Laboratory data

Si3N4 (ceramic, HIP sintered) by measurement -> Poisson's ratio 0.29
TaC0.994 (polycrystal, hot-pressed, adjusted to zero porosity, 298 K) by measurement -> Poisson's ratio 0.24
BaF2 (polycrystal, cubic, 293 K) by measurement -> Poisson's ratio 0.31
SiC (ceramic, α, hot-pressed, minor β and glassy grain boundary phase) by measurement -> Poisson's ratio 0.17
W0.752Re0.248 (polycrystal, bcc) by measurement -> Poisson's ratio 0.3
ZnS (polycrystal, multispectral grade, vapor deposited, 298 K) by measurement -> Poisson's ratio 0.32
TiC (Fm-3m, rock salt, from stiffness constants, along [100]) by measurement -> Poisson's ratio 0.18
MgO (ceramic, typical value) by measurement -> Poisson's ratio 0.17
Nd (298 K) by measurement -> Poisson's ratio 0.28
Si (film, polycrystalline LPCVD film, 3.5 um thick) by measurement -> Poisson's ratio 0.23
GaAs (F-43m, zincblende, along [100], 300 K) by measurement -> Poisson's ratio 0.31
Eu (polycrystal, 300 K) by measurement -> Poisson's ratio 0.25
TbB6 (from elastic constants, c12/(c11+c12), along [100], 200 K) by measurement -> Poisson's ratio 0.098
Cd (P63/mmc, hcp) by measurement -> Poisson's ratio 0.3
SiO2 (amorphous) by measurement -> Poisson's ratio 0.17
KF (Fm-3m, polycrystal, NaCl structure, Voigt-Reuss-Hill average of single-crystal constants, 298 K) by measurement -> Poisson's ratio 0.28